Take the band gap of Sm2Ti2S2O5 to be 2.0 eV.

The valence and conduction bands of dithallium pentasulfide are separated by around 1.5 eV.